## KNiF3 (cubic perovskite)
Experimental results
Néel temperature: 250 K

## ZnFe2O4 (Fd-3m, spinel)
Experimental results
Néel temperature: 10.5 K

## CrN (Fm-3m, rock salt, approximate)
Experimental results
Néel temperature: 273 K

## Ce(Os0.5Fe0.5)2Al10 (polycrystal, magnetic phase transition T0, antiferromagnetic order proposed)
Experimental results
Néel temperature: 21 K

## MnTe2 (approximate)
Experimental results
Néel temperature: 80 K

## GdVO4 (I41/amd, zircon type)
Experimental results
Néel temperature: 2.4 K

## GdFeO3
Experimental results
Néel temperature: 657 K

## NpPt3 (approximate)
Experimental results
Néel temperature: 30 K